composition & method & unit cell \\
\hline
SiC (β (cubic)) & experiment & a = 4.358 Å \\
K2CuCl4(H2O)2 (H4_1) & experiment & a = 7.47 Å, c = 7.9 Å \\
PtS2 (P-3m1, CdI2 type, 835 K) & experiment & a = 3.547 Å, c = 5.1 Å \\
In2O3 (film, cubic, Mo-doped, 3 at.% Mo/In in solution, minor MoO3 phase present) & experiment & a = 10.125 Å \\